{"formula": "Al2SiO4F2 (topaz, load 500 g and over)", "source": "measured", "Knoop hardness [kgf/mm²]": 1340}
{"formula": "BN (cubic, abrasive grain)", "source": "measured", "Knoop hardness [kgf/mm²]": 4500}
{"formula": "UBe13 (arc-melted)", "source": "measured", "Knoop hardness [kgf/mm²]": 960}
{"formula": "MgAl2O4 (spinel)", "source": "measured", "Knoop hardness [kgf/mm²]": 1140}